Reported measurements

Task: give the experimental result for Na4Sn4(NH3)13 (P63/m).
Answer: unit cell a = 10.562 Å, c = 29.637 Å

Task: give the experimental result for TaN0.04 (β, cubic).
Answer: unit cell a = 10.09 Å

Task: give the experimental result for HgKSbS3.
Answer: unit cell a = 17.084 Å, b = 8.647 Å, c = 8.951 Å

Task: give the experimental result for (NH4)2Mg(MoO4)2(H2O)2 (kröhnkite type).
Answer: unit cell a = 6.821 Å, b = 14.124 Å, c = 5.879 Å

Q: What unit cell has been measured for TmAlO3 (orthorhombic, metastable phase)?
A: a = 5.144 Å, b = 5.328 Å, c = 7.334 Å.

Q: What unit cell has been measured for Ca9.74P6O26.08H2.08 (hydroxyapatite)?
A: a = 9.415 Å, c = 6.879 Å.

Task: give the experimental result for Sr0.7Ca0.1La0.2Al0.6Ta0.4O3.
Answer: unit cell a = 3.874 Å

Task: give the experimental result for Al2O3 (chi, cubic, cubic cell assignment).
Answer: unit cell a = 7.95 Å

Task: give the experimental result for Ba0.9Eu0.1MgAl10O17 (hexagonal).
Answer: unit cell a = 5.632 Å, c = 22.65 Å

Q: What unit cell has been measured for TiB (TiB type (Bm), FeB type, Pnma setting)?
A: a = 6.12 Å, b = 3.06 Å, c = 4.56 Å.

Q: What unit cell has been measured for Mg0.25Mn1.75Sn0.875Ge0.125O4 (Fd-3m, spinel)?
A: a = 8.81 Å.

Task: give the experimental result for HBO2 (orthorhombic α, Pbnm setting, 143 K).
Answer: unit cell a = 8.019 Å, b = 9.703 Å, c = 6.13 Å

Task: give the experimental result for KC48 (stage 4, three-layer repeat).
Answer: unit cell c = 46.35 Å

Q: What unit cell has been measured for XeF2 (body-centered tetragonal)?
A: a = 4.315 Å, c = 6.995 Å.

Q: What unit cell has been measured for Yb(OH)3 (P63/m, Y(OH)3 type)?
A: a = 6.22 Å, c = 3.5 Å.

Task: give the experimental result for MnWO4 (huebnerite).
Answer: unit cell b = 5.759 Å, c = 4.997 Å

Task: give the experimental result for Ba2Cu3O4Cl2 (I4/mmm, polycrystal, 298 K).
Answer: unit cell a = 5.514 Å, c = 13.824 Å

Q: What unit cell has been measured for MgSO4(H2O)7 (epsomite)?
A: a = 11.96 Å, b = 12.05 Å, c = 6.88 Å.

Task: give the experimental result for Fe3GaC0.5 (Pm-3m, L12, precipitate in Zr,C-doped Fe-Ga-Al alloy).
Answer: unit cell a = 3.75 Å

Task: give the experimental result for S (S6, rhombohedral).
Answer: unit cell a = 10.818 Å, c = 4.28 Å

Task: give the experimental result for BN (hexagonal, 298 K).
Answer: unit cell a = 2.5 Å, c = 6.66 Å

Task: give the experimental result for PbMo6S8 (R-3, rhombohedral, hexagonal axes).
Answer: unit cell a = 9.2 Å, c = 11.43 Å

Q: What unit cell has been measured for NbOs2 (I-43m, A12)?
A: a = 9.655 Å.

Q: What unit cell has been measured for Cs3Tb2Br9 (R-3c, powder, Cs3Tl2Cl9 type)?
A: a = 13.672 Å, c = 19.38 Å.

Q: What unit cell has been measured for NiSO3(H2O)6 (P4/nbm, tetragonal)?
A: a = 8.78 Å, c = 11.65 Å.

Q: What unit cell has been measured for Cr0.8Ti0.1S (hexagonal Cr1-xS type, inclusion in steel, microprobe composition)?
A: a = 3.464 Å, c = 5.838 Å.

Task: give the experimental result for TlClO3 (R3m, KBrO3 type).
Answer: unit cell a = 6.061 Å, c = 8.149 Å

Q: What unit cell has been measured for NH4Mg(H2O)2BP2O8(H2O) (hexagonal)?
A: a = 9.529 Å, c = 15.736 Å.

Q: What unit cell has been measured for PuSi (FeB type)?
A: a = 7.933 Å, b = 3.847 Å, c = 5.727 Å.

Task: give the experimental result for FeSe (hexagonal).
Answer: unit cell a = 3.644 Å, c = 5.97 Å

Q: What unit cell has been measured for Li3AlP2 (orthorhombic)?
A: b = 11.61 Å.

Q: What unit cell has been measured for Ba4GeAs4 (P-43n)?
A: a = 13.419 Å.